osmium monosilicide (OsSi)
Forbidden gap: 0.34 eV

OsNb
Forbidden gap: 0 eV

osmium diphosphide
Forbidden gap: 1.2 eV

osmium sesquisilicide (Os2Si3)
Forbidden gap: 2.3 eV